Reported measurements

compound, source, extinction coefficient
"Ti (film, at 578 nm)", experimental, 3.42
"Ge2Sb2Te5 (film, at 780 nm, crystalline phase, 298 K)", experimental, 3.5